- TbP (Fm-3m, for Tb): effective paramagnetic moment (measured) 9.2 μB
- ErPt2Si2 (for Er): effective paramagnetic moment (measured) 9.57 μB
- GdAgSn (P63/mmc, polycrystal, CaIn2 type, modified Curie-Weiss fit above 52 K, for Gd): effective paramagnetic moment (measured) 8.01 μB
- Bi1.657Fe1.092Nb1.150O7 (Fd-3m, pyrochlore, Curie-Weiss behaviour above 150 K, for Fe): effective paramagnetic moment (measured) 5.21 μB
- VBr3 (FeCl3 type, for V): effective paramagnetic moment (measured) 2.67 μB
- SmCu2Si2 (I4/mmm, ThCr2Si2 type, Van Vleck susceptibility, not simple Curie-Weiss, for Sm): effective paramagnetic moment (measured) 1.12 μB
- CrBr2(H2O)6 (for Cr, 95 K): effective paramagnetic moment (measured) 4.94 μB
- K3MoF8 (cubic, for Mo, 298 K): effective paramagnetic moment (measured) 1.23 μB
- LiMnF4 (from Curie-Weiss law, for Mn): effective paramagnetic moment (measured) 4.7 μB
- Cs2NaCeCl6 (for Ce, 27 to 42 K): effective paramagnetic moment (measured) 1.54 μB
- K2Ni(SO4)2(H2O)6 (for Ni, 300 K): effective paramagnetic moment (measured) 3.23 μB
- La1.6Sr0.2Gd0.2CuO4 (tetragonal, for Gd): effective paramagnetic moment (measured) 8 μB
- Nd (for Nd): effective paramagnetic moment (measured) 3.64 μB
- FeSO4 (for Fe): effective paramagnetic moment (measured) 5.27 μB
- Cs2ReF6 (for Re, 300 K): effective paramagnetic moment (measured) 3.32 μB
- RbO3 (RbO3 type, per O3- ozonide anion, Curie-Weiss above 50 K, for O): effective paramagnetic moment (measured) 1.8 μB
- K2TcCl6 (for Tc): effective paramagnetic moment (measured) 4.05 μB
- Co (paramagnetic state above Curie point, for Co): effective paramagnetic moment (measured) 3.13 μB
- Bi1.6Fe0.095Ti2O7 (pyrochlore, oxygen-deficient, O7-delta; from susceptibility at T, for Fe, 77 K): effective paramagnetic moment (measured) 5.49 μB
- La2Ca2MnO7 (layered perovskite, approximate, for Mn, 298 K): effective paramagnetic moment (measured) 4 μB
- YbNi4P2 (P42/mnm, ZrFe4Si2 type, for Yb, in the basal plane, 200 to 400 K): effective paramagnetic moment (measured) 4.54 μB
- UFe4P12 (Im-3, filled skutterudite, Curie-Weiss fit below about 80 K, for U): effective paramagnetic moment (measured) 2.25 μB
- Tb0.4Dy0.6Al2 (average per rare-earth atom): effective paramagnetic moment (measured) 10.2 μB
- Ho (for Ho, 133 to 300 K): effective paramagnetic moment (measured) 10.9 μB